Table 6. Band gap of some solids
Material	E_g (eV)
niobium germanium carbide	0
lanthanum platinum borocarbide (LaPt2B2C)	0
CaC6	0
LaPd2B2C	0
V2AsC	0
MoVC	0